Measured properties

Experiments find that Al (99.999% purity, 298 K) has a thermal conductivity of 237 W/(m K).